Values from experiment

composition & method & defect level below the conduction band [eV] \\
\hline
Ge (donor, thermal ionization energy, for Sb) & experiment & 0.0096 \\
GaAs (F-43m, zincblende, donor, for Te) & experiment & 0.0059 \\
Si (acceptor, -/0 transition, carbon-implanted n-type, for vacancy-oxygen pair (A-center)) & experiment & 0.17 \\
GaAs (F-43m, zincblende, donor, Ga site, for Ge) & experiment & 0.0061 \\
Si (approximate, for vacancy-arsenic pair) & experiment & 0.4 \\
Si (acceptor, interstitial, for V) & experiment & 0.18 \\
SiC (P63mc, 4H, ionized acceptor, cubic site, for Ti) & experiment & 0.16 \\
Si (electron trap, Fe-related, quenched, Czochralski, for Fe) & experiment & 0.35 \\
InP (deep acceptor, for Fe) & experiment & 0.66 \\
SiC (film, 4H, donor, hexagonal site, sublimation-grown film, net doping 2e17 cm-3, for N) & experiment & 0.033 \\
Si (for Ta) & experiment & 0.21 \\
Ge (acceptor -/2-, substitutional, enthalpy corrected for capture barrier, for Fe) & experiment & 0.29 \\
Ge (donor, proton-implanted, for H) & experiment & 0.11 \\
Ge (donor or acceptor, for Cu) & experiment & 0.26 \\
CdS (donor, on S site, for I) & experiment & 0.03 \\
Si (double acceptor, --/- transition, for divacancy) & experiment & 0.23 \\